Bi0.465Na0.465Ba0.07TiO3 (film, thin film on substrate) | experimental | piezoelectric coefficient e31 -14 C/m²
ZnO (film, effective e31,f of substrate-clamped film) | experimental | piezoelectric coefficient e31 -1 C/m²
CdS (P63mc, wurtzite) | experimental | piezoelectric coefficient e31 -0.24 C/m²